compound & method & melting point [°C] \\
\hline
NiCl2(H2O)6 & experiment & 80 \\
Fe (δ, bcc) & experiment & 1540 \\
Bi4Ge3O12 (cubic) & experiment & 1050 \\
MgO & experiment & 2880 \\
Na2SeO3 & experiment & 710 \\
W2C (hexagonal (L'3)) & experiment & 2730 \\
ReSi2 (I4/mmm, C11b, MoSi2 type) & experiment & 1930 \\
K2SO4 (hexagonal) & experiment & 1070 \\
Ca10(PO4)6(OH)2 (hydroxyapatite) & experiment & 1610 \\
Ag2HgI4 & experiment & 380 \\
NaH2PO4(H2O)2 (dissolves in its water of crystallisation) & experiment & 60 \\
SnCl2(H2O)2 (monoclinic) & experiment & 38 \\
CF4 & experiment & -183 \\
BiI3 (hexagonal) & experiment & 408 \\
Ag (99.9% Ag, solidus) & experiment & 960 \\
Th(BH4)4 & experiment & 204 \\
ZrCl4 (under own vapour pressure above 1 atm) & experiment & 437 \\
Au0.850Ni0.150 & experiment & 1020 \\
W2C (P63/mmc, Fe2N type) & experiment & 2730 \\
HfSi (Pnma, B27 orthorhombic) & experiment & 2200 \\
K2Pb2(SO4)3 (α, congruent, maximum in the melting curve) & experiment & 948 \\
Hf (IPTS-68) & experiment & 2220 \\
Cu3AsS4 (orthorhombic) & experiment & 655 \\
H2 (solid) & experiment & -259 \\
CuI & experiment & 589 \\
TiP & experiment & 1990 \\
Al (>99% purity) & experiment & 650 \\
SrSO4 (approximate) & experiment & 1600 \\
AgF2 (orthorhombic) & experiment & 690 \\
N2 (solid) & experiment & -210 \\
PbMoO4 & experiment & 1070 \\
UN & experiment & 2830 \\